Measured properties

When SiO2 (amorphous, film, thermal oxide on (100) Si, with Au) is measured, the Schottky barrier for electrons is 4.1 eV.
Researchers measured SiC (6H, n-type, Si face, with Al, 300 K) and found that its Schottky barrier for electrons is 0.25 eV.
Researchers measured Ge (n-type, with Cu) and found that its Schottky barrier for electrons is 0.54 eV.
When SiC (P63mc, (0001) face, 4H, Si face, zero-field barrier, with Ti) is measured, the Schottky barrier for electrons is 1.15 eV.